Measured properties

Nb3Al (Im-3m, A-2 (bcc), disordered, converted from A-15) by measurement -> superconducting temperature 3.1 K
Mo23Re77 (χ, annealed at 1800 C for 100 h) by measurement -> superconducting temperature 9.25 K
MgB2 (P6/mmm, film, AlB2 type, end of transition, film grown from decaborane at 400-450 C) by measurement -> superconducting temperature 40 K
Nb3Sn (Pm-3n, A15, first reported value, later raised) by measurement -> superconducting temperature 18.05 K
La80Au20 (amorphous) by measurement -> superconducting temperature 3.5 K
HoMo6Se8 (R-3, Chevrel phase, rhombohedral) by measurement -> superconducting temperature 6.1 K
Nd1.85Ce0.15CuO4 (approximate, optimally doped) by measurement -> superconducting temperature 24 K
Y0.5Pr0.5Ba2Cu3O7 (zero resistance, nominal oxygen content) by measurement -> superconducting temperature 14 K